formula & method & optical gap [eV] \\
\hline
Si (amorphous, film, hydrogenated a-Si:H, PECVD, as deposited, Tauc plot, 298 K) & experiment & 1.8 \\
Ag2WO4 (powder, β, UV-vis diffuse reflectance) & experiment & 2.93 \\
BaF2 (band gap or two-photon absorption threshold) & experiment & 9.0 \\
WO3 (powder, absorption edge at 450 nm, UV-visible diffuse reflectance) & experiment & 2.8 \\
NiO (film, direct, Al-doped, 6.5 at.% Al, annealed 400 C, transmittance Tauc plot) & experiment & 3.65 \\
LiF (film, threshold electron energy for onset of energy loss, coincides with optical absorption edge, electron reflection drop) & experiment & 11.5 \\
ZnTe (F-43m, film, zinc blende, nanocrystalline, evaporated, spectral transmission) & experiment & 2.26 \\
GaP (photon energy where absorption coefficient is 100 cm-1, 298 K) & experiment & 2.19 \\
Zn0.833Cd0.167O (film, ZnO structure, direct-gap extrapolation, transmittance) & experiment & 3.17 \\
ZnO (film, SILAR film, lowest precursor pH of series) & experiment & 3.29 \\
Hg0.75Cd0.23Mn0.02Te (p-type, optical absorption, 4.2 K) & experiment & 0.21 \\
ZnO (mostly optical data, may exceed electronic gap) & experiment & 3.2 \\
Ga2O3 (β, direct absorption edge, E parallel to b, undoped (001) substrate, polarized transmittance, along b, 298 K) & experiment & 4.7 \\
CsZnYSe3 ((010) face, orthorhombic) & experiment & 2.41 \\
TaS3 (charge density wave state, full gap 2Delta, optical conductivity) & experiment & 0.16 \\
TiO2 (film, indirect, sputtered at 300 W, anatase or anatase-rutile mixture, Tauc plot) & experiment & 3.11 \\
ZnO (film, direct, F-doped, sample ZnO:F(1.0), Burstein-Moss shifted, transmittance) & experiment & 3.4 \\
AgGaGeS4 (200 K) & experiment & 2.92 \\
Nb2O5 (amorphous, film, anodic film on niobium, Mott-Davis non-direct optical gap, approximate) & experiment & 3.05 \\
Si (amorphous, film, hydrogenated a-Si, PECVD, about 1 um thick, Tauc plot) & experiment & 1.75 \\
OsAs2 (diffuse reflectance, 298 K) & experiment & 0.9 \\
NiS2 (Pa-3, pyrite, charge-transfer gap, approximate, reflectivity, 298 K) & experiment & 0.5 \\
Cu2O (film, direct, film S3 of increasing thickness series, Tauc plot) & experiment & 2.36 \\
Nb3O7Cl (optical absorption, along c) & experiment & 3.46 \\